Measured properties

Sr(NO2)2(H2O) (at 589 nm, monoclinic, single value given) | lab-measured | refractive index 1.588
Mg2SiO4 (at 589 nm, forsterite, single value for anisotropic crystal) | lab-measured | refractive index 1.63
CdSe (at 632.8 nm) | lab-measured | refractive index 2.74
Na2ZrSi2O7 (at 589 nm, greatest principal value) | lab-measured | refractive index 1.71
LiNaZrSi6O15 (at 589 nm, zektzerite, greatest principal value) | lab-measured | refractive index 1.585
Na2Mg(SO4)2(H2O)4 (blodite) | lab-measured | refractive index 1.486
Si (at 1060 nm, 298 K) | lab-measured | refractive index 3.5
Mg7(SiO4)3(OH)2 (Pnma, at 589 nm, humite, synthetic OH end member, least principal value) | lab-measured | refractive index 1.635
Na2Al2Si3O10(H2O)2 (Fdd2, at 589 nm, natrolite, greatest principal value) | lab-measured | refractive index 1.4911
TiO2 (P42/mnm, at 620 nm, rutile, in the basal plane) | lab-measured | refractive index 2.59
CsI (infrared window material) | lab-measured | refractive index 1.75
SiC (at 488 nm, in the basal plane) | lab-measured | refractive index 2.6916